Laboratory data

In the laboratory, Sr(Sr0.5Re0.5)O3 (perovskite type, tetragonal) shows a unit cell of a = 8.41 Å, c = 8.13 Å.
In the laboratory, Fe0.894O (Fm-3m, wüstite, NaCl type, 52.81 at.% O) shows a unit cell of a = 4.281 Å.